Reported measurements

Ti3AlCN (polycrystal, un-annealed) by measurement -> shear modulus 137 GPa
Ni by measurement -> shear modulus 74 GPa
BaO (298 K) by measurement -> shear modulus 36 GPa
AgCl (Fm-3m, rock salt, Hill average of single-crystal constants, 300 K) by measurement -> shear modulus 8.1 GPa
Zr (polycrystal, arc-melted sponge Zr, 298 K) by measurement -> shear modulus 36 GPa
Zr by measurement -> shear modulus 37 GPa
Zr (polycrystal, hcp, annealed, 298 K) by measurement -> shear modulus 33.3 GPa
Ni by measurement -> shear modulus 75 GPa